{"formula": "CaMg0.7Al0.6Si1.7O6 (C2/c, clinopyroxene, mean from room temperature)", "source": "experimental", "volume thermal expansion coefficient [10⁻⁶/K]": 27.8}
{"formula": "C (diamond, 298 K)", "source": "experimental", "volume thermal expansion coefficient [10⁻⁶/K]": 2.9}
{"formula": "Cu (293 K)", "source": "experimental", "volume thermal expansion coefficient [10⁻⁶/K]": 49.2}
{"formula": "FeO(OH) (goethite, 298 K)", "source": "experimental", "volume thermal expansion coefficient [10⁻⁶/K]": 43.5}
{"formula": "Ca3Al2(SiO4)3 (Ia-3d, grossular garnet, 1300 K)", "source": "experimental", "volume thermal expansion coefficient [10⁻⁶/K]": 30}
{"formula": "Al (450 K)", "source": "experimental", "volume thermal expansion coefficient [10⁻⁶/K]": 76.8}
{"formula": "Al2O3 (corundum, 298 K)", "source": "experimental", "volume thermal expansion coefficient [10⁻⁶/K]": 16.3}
{"formula": "Mg2SiO4 (forsterite)", "source": "experimental", "volume thermal expansion coefficient [10⁻⁶/K]": 35}
{"formula": "Ni (298 K)", "source": "experimental", "volume thermal expansion coefficient [10⁻⁶/K]": 38.4}
{"formula": "Na2CO3(H2O)10 (87 to 290 K)", "source": "experimental", "volume thermal expansion coefficient [10⁻⁶/K]": 156}
{"formula": "MgO (Fm-3m, periclase, 300 K)", "source": "experimental", "volume thermal expansion coefficient [10⁻⁶/K]": 31.2}
{"formula": "Y (three times linear coefficient)", "source": "experimental", "volume thermal expansion coefficient [10⁻⁶/K]": 32}